Laboratory data

- LiTaO3 (at 3390 nm, r51): Pockels coefficient (experimental) 15 pm/V
- LiTaO3 (at 633 nm, r33, 1 MHz to 1 THz): Pockels coefficient (experimental) 33 pm/V
- GaAs (r41, unclamped (low frequency), 298 K): Pockels coefficient (experimental) 1.6 pm/V
- GaAs (r41): Pockels coefficient (experimental) 1.2 pm/V
- LiNbO3 (at 633 nm, r51, unclamped, static field): Pockels coefficient (experimental) 32 pm/V
- LiNbO3 (r42): Pockels coefficient (experimental) 33 pm/V
- Pb3MgNb2O9 (at 630 nm, field-induced orthorhombic mm2, r23, linearised, bias above 4 kV/cm along [011], 298 K): Pockels coefficient (experimental) 3.8 pm/V
- LiTaO3 (at 633 nm, r13, clamped (high frequency)): Pockels coefficient (experimental) 7 pm/V
- BaTiO3 (at 633 nm, tetragonal, rc, clamped): Pockels coefficient (experimental) 19 pm/V
- NaNO2 (at 546 nm, r51): Pockels coefficient (experimental) -1.9 pm/V
- BaTiO3 (P4mm, film, tetragonal, effective coefficient r_eff, 130 nm epitaxial multidomain film on SrTiO3-buffered Si): Pockels coefficient (experimental) 148 pm/V
- KH2PO4 (at 633 nm, tetragonal -42m, r63, unclamped): Pockels coefficient (experimental) 11 pm/V
- KH2AsO4 (tetragonal, r63): Pockels coefficient (experimental) 11 pm/V
- KH2PO4 (at 633 nm): Pockels coefficient (experimental) 11 pm/V
- LiTaO3 (rhombohedral, 3m, r13, clamped): Pockels coefficient (experimental) 7.9 pm/V
- BaTiO3 (tetragonal, r42, unclamped, KF-flux grown): Pockels coefficient (experimental) 1640 pm/V
- CdTe (at 10600 nm, r41, unclamped): Pockels coefficient (experimental) 6.8 pm/V